It takes approximately 1.4 eV to lift an electron across the band gap of Pb₇Sb₈S₁₉.

RuS₂ is a semiconductor whose band gap is around 1.3 eV.